Laboratory data

| compound | density [g/cm³], measured |
|---|---|
| PbCO3 | 6.6 |